The bandgap of Ir4Sc5Si10 is 0 eV, as it is metallic. The bandgap of Fe5Si3 is 0 eV, as it is metallic.